Laboratory data

By experiment, one obtains for LaSrFe0.8Ni0.2O4 (powder, K2NiF4 type, average over Fe and Ni, fit above 300 K) an effective paramagnetic moment of 5.89 μB. Measurements on (Ti0.9V0.1)2O3 (for V) yield an effective paramagnetic moment of 2.5 μB. By experiment, one obtains for CuSO4(H2O)5 (from molar susceptibility, diamagnetic correction neglected, for Cu) an effective paramagnetic moment of 1.88 μB. By experiment, one obtains for HoCo2Si2 (I4/mmm, for Ho) an effective paramagnetic moment of 10.5 μB. Measurements on CrF2 (distorted rutile, for Cr, 298 K) yield an effective paramagnetic moment of 4.3 μB. Measurements on VI2 (black, for V, 295 K) yield an effective paramagnetic moment of 3.27 μB. By experiment, one obtains for HoCo2B2C (for Ho) an effective paramagnetic moment of 10.5 μB. By experiment, one obtains for ErAl2 (for Er) an effective paramagnetic moment of 9.46 μB. Measurements on NpAs (NaCl type, approximate, for Np) yield an effective paramagnetic moment of 2.6 μB. By experiment, one obtains for Er2(SO4)3(H2O)8 (mean moment, for Er, 85 K) an effective paramagnetic moment of 9.185 μB. By experiment, one obtains for NiCl2 (for Ni) an effective paramagnetic moment of 3.17 μB. By experiment, one obtains for Ho2O3 (body-centred cubic, for Ho) an effective paramagnetic moment of 10.5 μB. Measurements on Dy0.8Ho0.2Al2 (average per rare-earth atom) yield an effective paramagnetic moment of 10.5 μB. Measurements on (NH4)2OsBr6 (for Os, 298 K) yield an effective paramagnetic moment of 1.51 μB. Measurements on K2VF6 (trigonal, K2GeF6 type, for V, 295 K) yield an effective paramagnetic moment of 2.05 μB. By experiment, one obtains for VCl2(H2O)2 (for V, 196 K) an effective paramagnetic moment of 2.92 μB. Measurements on NiTe2 (for Ni, 100 to 400 K) yield an effective paramagnetic moment of 0.57 μB. By experiment, one obtains for SmOs4B4 (P42/n, NdCo4B4 type, for Sm, 298 K) an effective paramagnetic moment of 1.65 μB. By experiment, one obtains for K10H2MnNb12O38(H2O)21 (for Mn, 77 K) an effective paramagnetic moment of 3.87 μB. By experiment, one obtains for HoBa2Cu3O6.13 (tetragonal, vacuum annealed, oxygen-deficient, for Ho) an effective paramagnetic moment of 10.6 μB. Measurements on Y3Ni7B2C (P63/mmc, for Ni) yield an effective paramagnetic moment of 0.9 μB. By experiment, one obtains for KO2 (III, per O2- molecular ion, for O) an effective paramagnetic moment of 2.1 μB. Measurements on Pr0.2Dy0.8Al2 (average over both rare-earth atoms) yield an effective paramagnetic moment of 9.52 μB. Measurements on O2PtF6 (per O2+ ion, PtF6- contribution excluded, for O, 298 K) yield an effective paramagnetic moment of 1.57 μB. Measurements on Ni0.5Mg0.5Al2O4 (Fd-3m, powder, spinel, quenched from 1273 K, for Ni) yield an effective paramagnetic moment of 3.21 μB. By experiment, one obtains for MnF3 (Curie-Weiss fit above about 50 K, for Mn) an effective paramagnetic moment of 5 μB. Measurements on Fe3Al2Si3O12 (Ia-3d, almandine garnet, for Fe) yield an effective paramagnetic moment of 4.71 μB. By experiment, one obtains for CrHPO4(H2O)4 (for Cr, 95 K) an effective paramagnetic moment of 4.13 μB. Measurements on YbAlO3 (powder, Curie-Weiss fit below 700 K, for Yb) yield an effective paramagnetic moment of 4.69 μB. Measurements on CoO1.67 (powder, mixture of P3 and O1 polytypes, metastable, for Co, 150 to 320 K) yield an effective paramagnetic moment of 1.74 μB. Measurements on (NH4)2IrCl6 (approximate value, for Ir, 299 K) yield an effective paramagnetic moment of 1.84 μB. Measurements on RuSr2GdCu2O8 (Ru-1212, Ru contribution, paramagnetic state above magnetic ordering, for Ru) yield an effective paramagnetic moment of 3.2 μB.